In the laboratory, Sb2S3 (amorphous, film, as-deposited chemical bath film, direct-transition Tauc plot, Tauc plot) shows an optical gap of 2.6 eV.
According to lab measurements, ZnSe (pure, absorption edge) has an optical gap of 2.7 eV.
According to lab measurements, SiC (R3m, 15R, excitonic gap) has an optical gap of 3.0 eV.
According to lab measurements, Dy2S3 (I-43d, Th3P4 type, approximate absorption edge, composition near Dy2S3) has an optical gap of 3.0 eV.
In the laboratory, ZnO (film, Ga-doped, N-implanted 2e16 cm-2, not annealed, direct, approximate, optical transmittance) shows an optical gap of 3.2 eV.
In the laboratory, Zn0.8Li0.2O (film, direct, nominal Li content, sol-gel film on glass, Tauc plot) shows an optical gap of 3.2 eV.
According to lab measurements, Mg0.30Zn0.70O (P63mc, film, wurtzite, direct, film on quartz, transmission, 298 K) has an optical gap of 3.9 eV.
In the laboratory, CoGa2O4 (melt-grown bulk, ellipsometry) shows an optical gap of 3.5 eV.